{"formula": "Ba0.4Na0.2NbO3 (mm2)", "source": "measured", "elastic constant C44 [GPa]": 66.5}
{"formula": "KH2AsO4 (tetragonal)", "source": "measured", "elastic constant C44 [GPa]": 10.75}